Laboratory data

In the laboratory, U (orthorhombic, for U-U, 298 K) shows a bond length of 2.762 Å.